Experimental results

- MnNb3S6: Curie temperature (experimental) 48 K
- La0.9Sr0.1MnO3: Curie temperature (experimental) 130 K
- Co2MnAl (Fm-3m, L2_1): Curie temperature (experimental) 697 K
- Ni74Al16Fe10 (Pm-3m, powder, L1_2 (γ'), ball-milled then reordered by annealing): Curie temperature (experimental) 570 K
- LaFe4As12 (Im-3, polycrystal, filled skutterudite): Curie temperature (experimental) 5.2 K
- Mn1.2Co1.8O4 (cubic spinel): Curie temperature (experimental) 191 K
- Gd0.25Cu0.75 (amorphous): Curie temperature (experimental) 40 K
- Lu2Mn3Si5 (P4/mnc, polycrystal, Sc2Fe3Si5 type): Curie temperature (experimental) 71 K
- GdNi (Cmcm, CrB type): Curie temperature (experimental) 70 K
- CaFe12O19 (P63/mmc, magnetoplumbite, stabilized with some La2O3): Curie temperature (experimental) 718 K
- ErNi4B: Curie temperature (experimental) 10 K
- Ba2Ni7F18 (P1): Curie temperature (experimental) 36 K
- HoIr2: Curie temperature (experimental) 12 K
- Fe3Si (Mn3Si type): Curie temperature (experimental) 823 K
- GdCd: Curie temperature (experimental) 262 K
- CuCr2Te4 (approximate): Curie temperature (experimental) 360 K
- Ni2.19Mn0.81Ga (approximate, coincides with martensitic transition): Curie temperature (experimental) 325 K
- Li0.5Fe1.5O4 (spinel): Curie temperature (experimental) 943 K
- UGa2 (polycrystal, weak extra X-ray lines in sample): Curie temperature (experimental) 120 K
- Ni0.92Sn0.08: Curie temperature (experimental) 348 K
- Er (polycrystal): Curie temperature (experimental) 15.1 K
- FeBe5: Curie temperature (experimental) 75 K
- CoFeNiCr (Fm-3m, fcc): Curie temperature (experimental) 85 K
- Cu2MnAl (Fm-3m, Cu2AlMn type (L21)): Curie temperature (experimental) 630 K
- Mg0.5Li0.5Fe2O3.5F0.5 (approximate): Curie temperature (experimental) 768 K
- Y6Fe23: Curie temperature (experimental) 484 K
- Fe3O4 (bulk): Curie temperature (experimental) 860 K
- Gd0.88Mg0.12: Curie temperature (experimental) 184 K
- UAs0.4Se0.6: Curie temperature (experimental) 170 K
- GdOs2: Curie temperature (experimental) 66 K
- NdOs4P12 (Im-3, filled skutterudite): Curie temperature (experimental) 1.15 K
- Fe2Cr0.99Mn0.01Al (B2 type, disordered): Curie temperature (experimental) 412 K